Experiments find that Bi4Ti3O12 (Aurivillius, along c) has a spontaneous polarisation of 4 μC/cm².
Experiments find that BaTiO3 (approximate value, 298 K) has a spontaneous polarisation of 25 μC/cm².
Experiment gives Ba0.27Sr0.73Nb2O6 (300 K) a spontaneous polarisation of 19.5 μC/cm².
Experiment gives Pb0.95La0.05(Zr0.54Ti0.46)0.9875O3 (ceramic, tetragonal perovskite, single-domain spontaneous value, not remanent) a spontaneous polarisation of 65 μC/cm².
Experiments find that BaTiO3 (not fully poled, 333 K) has a spontaneous polarisation of 24 μC/cm².
Experiments find that PbFe0.5Nb0.5O3 (film, perovskite, saturation polarisation, approximate) has a spontaneous polarisation of 65 μC/cm².
Experiments find that NH4Fe(SO4)2(H2O)12 (along [111], 86 K) has a spontaneous polarisation of 0.4 μC/cm².
Experiment gives KH2AsO4 a spontaneous polarisation of 3.9 μC/cm².